{"formula": "ZnS (A-centre, Cl on S site, assignment disputed, for Zn vacancy-Cl complex)", "source": "experimental", "defect level below the conduction band [eV]": 1.8}
{"formula": "C (diamond, donor, charge carrier activation energy, for P)", "source": "experimental", "defect level below the conduction band [eV]": 0.6}
{"formula": "Si (electron trap, 1 MeV electron irradiated, for divacancy)", "source": "experimental", "defect level below the conduction band [eV]": 0.23}
{"formula": "Si (donor, interstitial, for Li)", "source": "experimental", "defect level below the conduction band [eV]": 0.034}
{"formula": "GaAs (film, isolated V on Ga site, LPE-grown layer, for V)", "source": "experimental", "defect level below the conduction band [eV]": 0.14}
{"formula": "Si (interstitial Fe, substitutional Pd, for Fe-Pd pair)", "source": "experimental", "defect level below the conduction band [eV]": 0.32}
{"formula": "SiC (P63mc, 6H, double acceptor, n-type, irradiated, for divacancy)", "source": "experimental", "defect level below the conduction band [eV]": 0.7}
{"formula": "GaAs (donor, shallow, for Ge)", "source": "experimental", "defect level below the conduction band [eV]": 0.006}